formula, source, activation energy of diffusion [kJ/mol]
"Cd (P63/mmc, hcp, self-diffusion, for Cd, in the basal plane)", measured, 82
"Ag (for Cd, 773 to 1173 K)", measured, 174.9
Nb (for Nb), measured, 395
"Fe (Fm-3m, γ, fcc, interstitial diffusion, for N)", measured, 168
"Ti (P63/mmc, α (hcp), for O)", measured, 201
"Mg (for Mg, along c)", measured, 134.8
"Pb (self-diffusion, for Pb)", measured, 109
"Cr0.236Ni0.764 (polycrystal, for Fe, 1286 to 1536 K)", measured, 299.9
TiC (for C), measured, 399
"Fe (γ, for Fe)", measured, 269.9
"Fe (Fm-3m, γ, for O)", measured, 168.9
"Be (for Be, along c, 836 to 1321 K)", measured, 165
"Nb0.35U0.65 (polycrystal, for Nb, 1323 to 1493 K)", measured, 288.1
"K (for Rb, 273 to 333 K)", measured, 36.7
"V (bcc, for H)", measured, 4.15
"CdTe (for In, 720 to 1300 K)", measured, 154